Laboratory data

formula, source, density [g/cm³]
NaNO3, measured, 2.2
"GeBi2Te4 (trigonal, calculated from X-ray cell)", measured, 7.512